Experimental results

Experiment gives NH4LiSO4 (II, 285.15 K) an elastic constant C55 of 9.94 GPa.
Experiments find that Mg0.845Fe0.155SiO3 (bronzite (orthopyroxene), 84.5 percent MgSiO3) has an elastic constant C55 of 76 GPa.
Experiment gives Al2SiO4F2 (topaz, 298 K) an elastic constant C55 of 132 GPa.
Experiments find that BaSO4 (barite, 298 K) has an elastic constant C55 of 27.9 GPa.